Task: give the experimental result for SiO2 (α-quartz, in the basal plane, 273 K).
Answer: thermal conductivity 6.8 W/(m K)